compound & method & density [kg/m³] \\
\hline
SiC (polycrystal, CVD, typical value, process dependent) & experiment & 3200 \\
Ni (1000 K) & experiment & 8610 \\
MgAl2O4 (Fd-3m, spinel) & experiment & 3580 \\
WSi2 (tetragonal) & experiment & 9870 \\
Fe (Armco, 99.92% pure) & experiment & 7850 \\
Ta (Im-3m, bcc, 293 K) & experiment & 16700 \\